Measurements on Ni (standard enthalpy of sublimation) yield a cohesive energy of 4.44 eV per atom.
By experiment, one obtains for Cu a cohesive energy of 3.5031 eV per atom.
Measurements on Ar (solid, 0 K) yield a cohesive energy of 0.0796 eV per atom.
By experiment, one obtains for I (atomization enthalpy at 0 K, 0 K) a cohesive energy of 1.11 eV per atom.
By experiment, one obtains for CrBr2 a cohesive energy of 3.18 eV per atom.
Measurements on Ge yield a cohesive energy of 3.98 eV per atom.
By experiment, one obtains for Fe (0 K) a cohesive energy of 4.29 eV per atom.
Measurements on Tc (hexagonal) yield a cohesive energy of 6.85 eV per atom.
Measurements on Pb (Fm-3m, fcc) yield a cohesive energy of 2.04 eV per atom.
By experiment, one obtains for BeO a cohesive energy of 6.09 eV per atom.
Measurements on Si (diamond structure) yield a cohesive energy of 4.63 eV per atom.
Measurements on CdO (Fm-3m, rocksalt) yield a cohesive energy of 3.2 eV per atom.
Measurements on Al (sublimation enthalpy at 298 K, 298 K) yield a cohesive energy of 3.37 eV per atom.
By experiment, one obtains for Cu (Fm-3m, fcc) a cohesive energy of 3.54 eV per atom.
Measurements on Mo (sublimation energy) yield a cohesive energy of 6.81 eV per atom.
Measurements on Ga2S3 yield a cohesive energy of 3.92 eV per atom.